When LiH is measured, the zone-centre LO phonon is 140 meV.
Researchers measured BN (F-43m, zincblende, 300 K) and found that its zone-centre LO phonon is 161.6 meV.
Researchers measured KCl and found that its zone-centre LO phonon is 27 meV.
Researchers measured NaCl and found that its zone-centre LO phonon is 33 meV.
When ZnO (P63mc, wurtzite, uppermost LO phonon) is measured, the zone-centre LO phonon is 72 meV.
Researchers measured GaAs (from replica of bound-exciton line) and found that its zone-centre LO phonon is 36.2 meV.
Researchers measured GaAs (from phonon-assisted free exciton cut-off, 1.8 K) and found that its zone-centre LO phonon is 36.4 meV.
When PbTe (rock salt, 4 K) is measured, the zone-centre LO phonon is 14.1 meV.
Researchers measured CuBr (γ) and found that its zone-centre LO phonon is 21 meV.